Measured properties

formula	transition pressure (measured) [GPa]
CuInSe2 (I-42d, chalcopyrite, to disordered NaCl, 300 K)	6